Reported measurements

Al2O3 (ceramic, 99.9% pure, translucent, at 10 GHz, 298 K) | measured | static permittivity 10
Be2SiO4 (phenakite) | measured | static permittivity 6.2
Ba5.1Sm8.6Ti18O54 (ceramic, microwave frequency, hot-pressed) | measured | static permittivity 96
K2SO4 (along optical axis of least refractive index) | measured | static permittivity 6.1